Reported measurements

[lab-measured] Ge11As22Se67 (amorphous, at 1550 nm): refractive index = 2.6
[lab-measured] HCaAsO4(H2O)3 (at 589 nm, greatest principal value): refractive index = 1.532
[lab-measured] TiO2 (P42/mnm, at 671 nm, rutile, natural crystal, relative to air, along c): refractive index = 2.8415
[lab-measured] Al2O3 (at 3000 nm, sapphire): refractive index = 1.71